Experimental results

BeAl2O4 (at 589 nm, chrysoberyl, synthetic alexandrite, greatest principal value) | experimental | refractive index 1.757